Laboratory data

CoSb3 (skutterudite, longer edge of Sb4 rectangle, for Sb-Sb) by measurement -> bond length 2.98 Å